Laboratory data

As measured, InOF is found to have a unit cell of a = 8.37 Å, b = 10.18 Å, c = 7.03 Å.
As measured, Zn(OH)Cl (α, α-Cu(OH)Cl type) is found to have a unit cell of a = 5.86 Å, b = 6.57 Å, c = 6 Å.
Th3(VO4)4 (I41/amd, zircon type) was studied experimentally, and its unit cell equals a = 7.26 Å, c = 6.47 Å.
Ca9(H2O)2(PO4)6 (apatite) was studied experimentally, and its unit cell equals a = 9.25 Å, c = 6.88 Å.
Mg2Ge (Fm-3m, CaF2 type) was studied experimentally, and its unit cell equals a = 6.36 Å.
ZnY6Ge2S14 (hexagonal) was studied experimentally, and its unit cell equals a = 9.77 Å, c = 5.8 Å.
TiSb (NiAs type) was studied experimentally, and its unit cell equals a = 4.07 Å.
MnS (Fm-3m, rock salt, 299 K) was studied experimentally, and its unit cell equals a = 5.22 Å.
As measured, In2S3 (α (approximately B1), modification below 300 C) is found to have a unit cell of a = 5.37 Å.
Ni4B3 (orthorhombic, boron-rich side) was studied experimentally, and its unit cell equals a = 11.97 Å, b = 2.98 Å, c = 6.58 Å.
HgTe (298 K) was studied experimentally, and its unit cell equals a = 6.43 Å.
As measured, Fe3Al2(SiO4)3 (Ia-3d, almandine (garnet)) is found to have a unit cell of a = 11.52 Å.
Pb2Sr2TbCu3O8 (powder) was studied experimentally, and its unit cell equals a = 5.4 Å, b = 5.44 Å, c = 15.73 Å.
As measured, Rb2CO3 (γ, monoclinic setting P2_1/c11, unique axis a, 293 K) is found to have a unit cell of a = 10.12 Å, b = 5.87 Å, c = 7.34 Å.
As measured, Fe2As (tetragonal) is found to have a unit cell of a = 3.63 Å, c = 5.99 Å.
As measured, Nd3Ni29Si4B10 (P4/nmm, 298 K) is found to have a unit cell of c = 7.88 Å.
NiP (NiP type, annealed at 880 C, multiphase sample) was studied experimentally, and its unit cell equals c = 6.9 Å.
Li2CoSiO4 (β_I, Pbn2_1) was studied experimentally, and its unit cell equals a = 6.26 Å, b = 10.69 Å, c = 4.93 Å.
Ca10(PO4)6(OH)1.98F0.02 (P63/m, apatite) was studied experimentally, and its unit cell equals c = 6.91 Å.
As measured, AgF2 is found to have a unit cell of a = 5.57 Å, b = 5.83 Å, c = 5.1 Å.
As measured, Bi2O3 (P-421c, β) is found to have a unit cell of a = 7.74 Å, c = 5.63 Å.
Li2TeO3 (monoclinic) was studied experimentally, and its unit cell equals a = 5.07 Å, b = 9.57 Å, c = 13.73 Å.
As measured, PrNi0.6Ga1.4 (KHg2 type) is found to have a unit cell of a = 7.24 Å, b = 4.47 Å, c = 7.72 Å.
As measured, DyMn2Si2 (I4/mmm, powder, ThCr2Si2 type) is found to have a unit cell of a = 3.92 Å, c = 10.45 Å.
LaNiO3 (trigonal) was studied experimentally, and its unit cell equals a = 5.45 Å, c = 13.16 Å.
As measured, Pb5(AsO4)3Cl (mimetite-2M, monoclinic) is found to have a unit cell of a = 20.42 Å, b = 7.44 Å, c = 20.43 Å.
Ti3Se4 (Cr3Se4 type) was studied experimentally, and its unit cell equals c = 12.04 Å.
As measured, Ag2CdSnS4 (orthorhombic, low-temperature modification, indexed in Pmn21, one of two possible cells) is found to have a unit cell of a = 8.18 Å, b = 7.01 Å, c = 6.67 Å.
As measured, CsCdBr3 (P63/mmc, hexagonal) is found to have a unit cell of a = 7.68 Å, c = 6.73 Å.
Cs2MnCl4 (α, tetragonal) was studied experimentally, and its unit cell equals a = 5.14 Å, c = 16.93 Å.
RbCuFeF6 (Fd-3m, RbNiCrF6 type) was studied experimentally, and its unit cell equals a = 10.22 Å.
WO2Cl2 (orthorhombic) was studied experimentally, and its unit cell equals a = 3.87 Å, b = 3.89 Å, c = 13.88 Å.